Sn (β (white tin), 273 K) by measurement -> resistivity 11 μΩ cm
Pt0.730Ni0.270 by measurement -> resistivity 29.8 μΩ cm
W (given as conductivity, 298 K) by measurement -> resistivity 5.56 μΩ cm
Pt (293 K) by measurement -> resistivity 10.72 μΩ cm
UN (Fm-3m, NaCl type, 293 K) by measurement -> resistivity 165 μΩ cm
Mn (polycrystal, 100 K) by measurement -> resistivity 132 μΩ cm
Pt (200 K) by measurement -> resistivity 6.92 μΩ cm
Ti (conductivity, commercial purity, dense) by measurement -> resistivity 42 μΩ cm